Values from experiment

As measured, CsFeF4 (α, orthorhombic, 298 K) is found to have a unit cell of b = 7.801 Å.